Values from experiment

According to lab measurements, As0.83P0.17 (black phosphorus structure (orthorhombic), approximate value, infrared absorption spectroscopy) has an optical gap of 0.15 eV.
In the laboratory, TiO2 (amorphous, film, sol-gel film, Tauc plot) shows an optical gap of 3.88 eV.
In the laboratory, Li12Si7 (approximate; attributed to direct gap at zone centre, compound is weakly metallic, optical measurements) shows an optical gap of 0.5 eV.
According to lab measurements, TiO2 (film, nanomosaic rutile, sputter-deposited single layer, rutile with alpha-PbO2-type growth defects, Tauc plot) has an optical gap of 3.2 eV.
In the laboratory, Ta2O5 (film, 480 nm LPCVD film on fused silica, optical absorption) shows an optical gap of 4.38 eV.
In the laboratory, Hg0.835Cd0.165Te (n-type, effective donors 4e16 cm-3, Burstein-Moss shifted above fundamental gap, infrared transmission, 300 K) shows an optical gap of 0.14 eV.
In the laboratory, Sm2Mn3Sb4S12 shows an optical gap of 1.5 eV.
According to lab measurements, EuO (fcc, 4f to 5d t2g gap) has an optical gap of 1.12 eV.
According to lab measurements, Cu3SnS4 (I-42m, film, tetragonal, direct, p-type, 9.1e20 cm-3 holes, Tauc plot) has an optical gap of 1.47 eV.
According to lab measurements, TiO2 (I41/amd, anatase) has an optical gap of 3.19 eV.
In the laboratory, ZnSe shows an optical gap of 2.7 eV.
According to lab measurements, In2O3 (film, 4.7e+20 carriers per cm³, thermally evaporated, degenerate n-type) has an optical gap of 3.56 eV.
In the laboratory, CuIn0.2Ga0.8Se2 (film, polycrystalline device absorber layer) shows an optical gap of 1.53 eV.
According to lab measurements, SnS2 (film, hexagonal, direct, chemical bath deposited) has an optical gap of 2.58 eV.
According to lab measurements, InSb (0 K) has an optical gap of 0.25 eV.
According to lab measurements, CuGaSe2 (film, grown by three-stage process) has an optical gap of 1.6 eV.
According to lab measurements, Zn0.99Ga0.01O (film, 1 at.% Ga-doped ZnO target, degenerate n-type, Tauc plot) has an optical gap of 3.55 eV.
In the laboratory, TiO2 (P42/mnm, powder, rutile, indirect Tauc plot, P25 calcined at 900 C, UV-Vis Tauc plot) shows an optical gap of 2.98 eV.
According to lab measurements, CuInSe2 (300 K) has an optical gap of 1.0 eV.
According to lab measurements, TiO2 (I41/amd, film, anatase, indirect, sol-gel film annealed at 450 C, Tauc plot) has an optical gap of 3.3 eV.
In the laboratory, CuIn0.947Ga0.053S2 (film, chalcopyrite, direct, p-type, electrodeposited, trace In2O3, Ga fraction from EDX, photocurrent action spectrum) shows an optical gap of 1.6 eV.
In the laboratory, SnO2 (film, direct, sprayed film, absorption edge plot) shows an optical gap of 4.11 eV.
In the laboratory, LiTaO3 (onset of fundamental absorption, approximate) shows an optical gap of 4.6 eV.
In the laboratory, WS2 (bulk, indirect, 298 K) shows an optical gap of 1.35 eV.
In the laboratory, CoP3 (direct, 300 K) shows an optical gap of 0.45 eV.
In the laboratory, K0.3MoO3 (Peierls gap, from optical conductivity peak; onset lower, Kramers-Kronig of reflectivity, along b, 5 K) shows an optical gap of 0.2 eV.
In the laboratory, GaAs1.03 (amorphous, film, molecular beam deposited, As/Ga = 1.03, optical absorption, 298 K) shows an optical gap of 1.0 eV.
According to lab measurements, Cu2NiSnS4 (film, direct, Cu-rich and Ni-poor film, Tauc plot) has an optical gap of 1.35 eV.
In the laboratory, Cs2PbI2Cl2 (I4/mmm, diffuse reflectance) shows an optical gap of 3.01 eV.
In the laboratory, CdGeAs2 (I-42d, chalcopyrite, optical measurement) shows an optical gap of 0.53 eV.
According to lab measurements, Sb2S2.1Se0.9 (film, direct gap, 175 nm evaporated film) has an optical gap of 1.67 eV.
According to lab measurements, Fe2O3 (film, maghemite (γ), direct transition) has an optical gap of 2.3 eV.